Values from experiment

| compound | magnetic order, measured |
|---|---|
| UAs (Fm-3m, NaCl type) | antiferromagnetic |
| Lu2Fe17 (5 K) | ferromagnetic |
| FePt0.5Ir0.5 (powder, CuAuI type) | antiferromagnetic |
| Mn (noncollinear, below 90 K) | antiferromagnetic |